Experimental results

[lab-measured] YbTe (Fm-3m, NaCl type, 298 K): unit cell = a = 6.361 Å
[lab-measured] Th3Si5 (P6/mmm, C32): unit cell = a = 3.985 Å, c = 4.22 Å